compound	unit cell (experimental)
Na3Hg2 (tetragonal)	a = 8.52 Å, c = 7.8 Å
Al3(OH)3(PO4)2(H2O)5 (wavellite)	a = 9.6 Å, b = 17.31 Å, c = 6.98 Å
Si3N4 (β, hexagonal)	a = 7.586 Å, c = 2.902 Å
Al7Cu2Fe (tP40)	a = 6.336 Å, c = 14.87 Å
EuBO3 (vaterite type, orthorhombic cell, possibly hexagonal)	a = 3.845 Å, b = 6.66 Å, c = 8.94 Å
Pb4FeSb6S14 (jamesonite)	b = 18.98 Å, c = 4.03 Å
FeO(OH) (lepidocrocite)	a = 3.868 Å, b = 12.525 Å, c = 3.066 Å
Ca10(PO4)6(OH)2 (hydroxyapatite)	c = 6.879 Å
PuZn2 (Fd-3m, MgCu2 type)	a = 7.76 Å
AlCl3	b = 10.24 Å, c = 6.16 Å
Co2GaAs (film, orthorhombic, CoAs type)	a = 3.458 Å, c = 5.292 Å
Mg2Ge (Fm-3m, powder, CaF2 type)	a = 6.379 Å
ZnNaPO4 (beryllonite type)	a = 8.667 Å, b = 8.114 Å, c = 15.262 Å
K2CO3 (β, monoclinic setting C2/c11, unique axis a, 583 K)	a = 9.92 Å, b = 5.675 Å, c = 7.018 Å
HI (cubic, 130 K)	a = 6.29 Å
Cu3Sn (γ, cF16)	a = 6.11 Å
Sr14Co11O33 (modulated composite structure with two c repeats)	a = 9.508 Å
Ta5Si3 (P63/mcm, hexagonal, stabilized by carbon, nitrogen and boron)	a = 7.459 Å, c = 5.215 Å
Nd0.09Tm0.91NiO3 (powder, monoclinic perovskite, 295 K)	a = 5.162 Å, b = 5.5 Å, c = 7.395 Å
ScH3 (hcp)	a = 3.39 Å, c = 6.1 Å
SnO2 (film, tetragonal, 1 wt% Al-doped, nanocrystalline, 4.6 nm crystallites, 298 K)	a = 4.728 Å
NaCa2Be3Si4O13(OH)(H2O)2 (alflarsenite)	a = 7.122 Å, b = 19.838 Å, c = 9.807 Å
Ag3CuS2 (I41/amd, jalpaite, 298 K)	a = 8.671 Å, c = 11.757 Å
W2C (hexagonal)	a = 2.995 Å